Measured properties

WSi2 (I4/mmm, tetragonal, MoSi2 type, 273 to 1673 K) | experimental | linear thermal expansion coefficient 8.81 10⁻⁶/K
CaF2 (Eu-doped scintillator) | experimental | linear thermal expansion coefficient 19.5 10⁻⁶/K
P2O5 (amorphous) | experimental | linear thermal expansion coefficient 14 10⁻⁶/K
SiO2 (amorphous, type II silica glass, 273 to 573 K) | experimental | linear thermal expansion coefficient 0.566 10⁻⁶/K
MoSi2 (I4/mmm, C11b, along c, 300 K) | experimental | linear thermal expansion coefficient 9.4 10⁻⁶/K
B2O3 (amorphous, glass, 0.01 mol% Na2O, 293 to 373 K) | experimental | linear thermal expansion coefficient 15.43 10⁻⁶/K
LaNbO4 (I41/a, scheelite, doped with 2 mol% Ca, on cooling, 773 to 1273 K) | experimental | linear thermal expansion coefficient 8.3 10⁻⁶/K
MgF2 (Kodak Irtran 1) | experimental | linear thermal expansion coefficient 10.7 10⁻⁶/K
Au4V (ordered, annealed, 100 K) | experimental | linear thermal expansion coefficient 10.47 10⁻⁶/K
Sc2O3 (100 K) | experimental | linear thermal expansion coefficient 1.5 10⁻⁶/K
RbBr (300 K) | experimental | linear thermal expansion coefficient 37.7 10⁻⁶/K
AlN (ceramic, sintered with CaO addition, typical value, 298 to 673 K) | experimental | linear thermal expansion coefficient 4.5 10⁻⁶/K